ScH3 (hcp, pressure derivative 2.6) by measurement -> bulk modulus 103 GPa
Si (Fd-3m, diamond) by measurement -> bulk modulus 97.84 GPa
SiC (ceramic, α, sintered, 773 K) by measurement -> bulk modulus 197 GPa
LiCoO2 by measurement -> bulk modulus 149.2 GPa
Ir (Fm-3m, fcc) by measurement -> bulk modulus 378 GPa
Sn (Fd-3m, α (diamond cubic)) by measurement -> bulk modulus 42.6 GPa
InP (F-43m, zincblende) by measurement -> bulk modulus 71 GPa
Mg2SiO4 (spinel, isothermal) by measurement -> bulk modulus 183 GPa
Fe3C (nonmagnetic high-pressure state, extrapolated to zero pressure, MgO pressure scale, 300 K) by measurement -> bulk modulus 323 GPa
RbF (cubic, from single-crystal elastic constants, 295 K) by measurement -> bulk modulus 27.3 GPa
FeSe by measurement -> bulk modulus 31 GPa
BN (cubic) by measurement -> bulk modulus 400 GPa